Measured properties

| composition | unit cell, lab-measured |
|---|---|
| Sr4OBr6 (hexagonal) | a = 9.82 Å, c = 7.51 Å |
| Ni2PSn (T5, Ni2PSn type) | a = 12.693 Å, b = 3.593 Å, c = 5.098 Å |